Measured properties

Experiments find that ZnO (P63mc, film, wurtzite, as-grown sputtered film on Si, second phase present) has a unit cell of a = 3.203 Å, c = 5.251 Å.
Experiments find that Al2O3 (iota, orthorhombic) has a unit cell of a = 7.73 Å, b = 7.78 Å, c = 2.92 Å.
Experiment gives In1.93As0.07S3 (γ-In2S3 type, trigonal, 298 K) a unit cell of a = 3.8 Å, c = 9.04 Å.
Experiments find that Pr2Fe14B (P42/mnm, 298 K) has a unit cell of c = 12.289 Å.
Experiment gives Na0.67TaS2 (powder, α (or η), alkali content x approximately 2/3) a unit cell of a = 3.345 Å, c = 14.54 Å.
Experiments find that GaN (P63mc, wurtzite, 298 K) has a unit cell of c = 5.2 Å.
Experiments find that ThB66 (Fm-3c, polycrystal, YB66 type, arc-melted sample) has a unit cell of a = 23.518 Å.
Experiments find that NaMoO2 (R-3m, α-NaFeO2 type) has a unit cell of a = 2.92 Å, c = 17.12 Å.
Experiment gives La2AlSi2O4N3 (tetragonal) a unit cell of a = 7.855 Å, c = 5.12 Å.
Experiments find that Ca(BH4)2 (I-42d, α', high-temperature phase) has a unit cell of a = 5.845 Å.
Experiment gives NaAl5O8 (β''-alumina) a unit cell of a = 5.59 Å, c = 33.95 Å.
Experiments find that PbN2S2(NH3) (monoclinic) has a unit cell of c = 6.13 Å.
Experiments find that PbSnO3 (pseudo-monoclinic perovskite, pseudo-monoclinic perovskite subcell) has a unit cell of a = 4.076 Å, b = 4.043 Å, c = 4.076 Å.
Experiments find that AgGaGeSe4 (tetragonal solid solution based on AgGaSe2, 50 mol% GeSe2 solid solution, 550 °C sample) has a unit cell of a = 5.816 Å, c = 10.374 Å.
Experiments find that Fe (Fm-3m, γ, ccp, high-temperature phase) has a unit cell of a = 3.647 Å.
Experiments find that Ni2.16Mn0.84Ga (I4/mmm, powder, tetragonal, 173 K) has a unit cell of a = 3.877 Å, c = 6.489 Å.
Experiment gives NaAu2 (Fd-3m, MgCu2 type) a unit cell of a = 7.814 Å.
Experiments find that Pb2Bi2S5 (cosalite) has a unit cell of a = 19.09 Å, b = 23.87 Å, c = 4.055 Å.
Experiments find that CeC2 (C11) has a unit cell of a = 5.49 Å, c = 6.49 Å.
Experiments find that Mg3(AsO4)2(H2O)8 (hörnesite, monoclinic) has a unit cell of a = 10.137 Å, b = 13.455 Å, c = 4.754 Å.
Experiments find that HgAl2S4 (Fd-3m, spinel, metastable high-pressure phase) has a unit cell of a = 10.28 Å.
Experiment gives Se2Cl2 (monoclinic, 196 K) a unit cell of a = 7.081 Å, b = 14.058 Å, c = 4.814 Å.
Experiments find that Ag2Po (orthorhombic) has a unit cell of a = 7.385 Å, b = 5.565 Å, c = 7.813 Å.
Experiments find that Sc2Cl2N (P-3m1, Ta2S2C type) has a unit cell of a = 3.349 Å, c = 8.808 Å.